{"formula": "Ag (enthalpy of atomization from standard state, 298 K)", "source": "experimental", "cohesive energy [kJ/mol]": 285}
{"formula": "Y (enthalpy of atomisation at 298 K, 298.15 K)", "source": "experimental", "cohesive energy [kJ/mol]": 421.3}
{"formula": "Zn (standard enthalpy of atomisation from the element's standard state, not 0 K energy)", "source": "experimental", "cohesive energy [kJ/mol]": 130.5}
{"formula": "SnO (enthalpy of atomisation at 298.15 K, 298.15 K)", "source": "experimental", "cohesive energy [kJ/mol]": 837.1}
{"formula": "Tc (standard enthalpy of atomisation)", "source": "experimental", "cohesive energy [kJ/mol]": 678}
{"formula": "K (Im-3m, bcc, sublimation enthalpy)", "source": "experimental", "cohesive energy [kJ/mol]": 90}
{"formula": "In (standard enthalpy of atomisation at 298.15 K, 298 K)", "source": "experimental", "cohesive energy [kJ/mol]": 240.3}
{"formula": "La (sublimation enthalpy at 298.15 K, 298 K)", "source": "experimental", "cohesive energy [kJ/mol]": 431}
{"formula": "Pb (atomization enthalpy at 298 K, not 0 K, 298 K)", "source": "experimental", "cohesive energy [kJ/mol]": 195.2}
{"formula": "Co (sublimation enthalpy at 298 K, 298 K)", "source": "experimental", "cohesive energy [kJ/mol]": 425}
{"formula": "HgS (enthalpy of atomisation at 298 K, 298 K)", "source": "experimental", "cohesive energy [kJ/mol]": 398.3}
{"formula": "B (enthalpy of sublimation)", "source": "experimental", "cohesive energy [kJ/mol]": 572.7}
{"formula": "Th (enthalpy of atomisation at 298.15 K, 298 K)", "source": "experimental", "cohesive energy [kJ/mol]": 597.5}
{"formula": "Os (enthalpy of atomization)", "source": "experimental", "cohesive energy [kJ/mol]": 789}
{"formula": "Tb (hcp, atomization enthalpy at 298.15 K, not 0 K, 298.15 K)", "source": "experimental", "cohesive energy [kJ/mol]": 389}
{"formula": "Xe (solid, sublimation enthalpy)", "source": "experimental", "cohesive energy [kJ/mol]": 14.93}
{"formula": "Na (atomisation enthalpy at 298 K, 298 K)", "source": "experimental", "cohesive energy [kJ/mol]": 109}
{"formula": "Li (enthalpy of formation of the monatomic gas at 298 K, 298 K)", "source": "experimental", "cohesive energy [kJ/mol]": 159.3}
{"formula": "Lu (0 K)", "source": "experimental", "cohesive energy [kJ/mol]": 428}
{"formula": "Al (standard enthalpy of atomisation from standard state, not 0 K)", "source": "experimental", "cohesive energy [kJ/mol]": 329.7}
{"formula": "Pb (enthalpy of atomisation at 298 K, not 0 K, 298 K)", "source": "experimental", "cohesive energy [kJ/mol]": 195.2}
{"formula": "Rb2O (atomization energy of the solid, per formula unit)", "source": "experimental", "cohesive energy [kJ/mol]": 743}
{"formula": "Cs (standard enthalpy of atomization)", "source": "experimental", "cohesive energy [kJ/mol]": 79}
{"formula": "Ba (Im-3m, bcc, standard enthalpy of atomization, 298 K)", "source": "experimental", "cohesive energy [kJ/mol]": 178}